## MgS (298 K)
Experimental results
heat capacity: 10.887 cal/(mol K)

## Al (298.1 K)
Experimental results
heat capacity: 5.817 cal/(mol K)

## AlF3 (constant value given for the range, 288 to 326 K)
Experimental results
heat capacity: 19.3 cal/(mol K)

## IrO2 (291 K)
Experimental results
heat capacity: 13.36 cal/(mol K)

## PuF3 (298 K)
Experimental results
heat capacity: 23.14 cal/(mol K)

## Ag (mean over the temperature range, 288 to 373 K)
Experimental results
heat capacity: 6.05 cal/(mol K)

## Be (298 K)
Experimental results
heat capacity: 4.26 cal/(mol K)

## Lu
Experimental results
heat capacity: 6.46 cal/(mol K)